Laboratory data

Si (for substitutional Pt-interstitial Pt pair) | measured | defect level above the valence band 0.43 eV
Ge (substitutional, single acceptor 0/-, p-type, for Ni) | measured | defect level above the valence band 0.22 eV
Si (donor, 0/+ transition, approximate, for divacancy) | measured | defect level above the valence band 0.19 eV
Cd0.9Mn0.1Te (acceptor, using assumed donor energies, for P) | measured | defect level above the valence band 0.12 eV